Measured properties

As measured, Cd (P63/mmc, hcp, monovacancy) is found to have a vacancy migration energy of 0.38 eV.

Nb (Im-3m, bcc, self-diffusion energy minus vacancy formation energy) was studied experimentally, and its vacancy migration energy equals 1.12 eV.

As measured, Au (effective value, divacancies may contribute) is found to have a vacancy migration energy of 0.83 eV.

Si (diamond, monovacancy, for Si) was studied experimentally, and its vacancy migration energy equals 0.33 eV.

As measured, AgBr (from mobility times T, for Ag) is found to have a vacancy migration energy of 0.34 eV.

As measured, Si (doubly negative vacancy, n-type, 70 to 80 K) is found to have a vacancy migration energy of 0.18 eV.

KBr (cation vacancy, migration enthalpy, for K) was studied experimentally, and its vacancy migration energy equals 0.67 eV.

As measured, CsI (for I, 573 to 773 K) is found to have a vacancy migration energy of 0.3 eV.

Si (doubly negative vacancy V2-, n-type, for Si, 70 to 80 K) was studied experimentally, and its vacancy migration energy equals 0.18 eV.

As measured, Ag is found to have a vacancy migration energy of 0.66 eV.

As measured, Al is found to have a vacancy migration energy of 0.63 eV.

Si (doubly negative vacancy) was studied experimentally, and its vacancy migration energy equals 0.18 eV.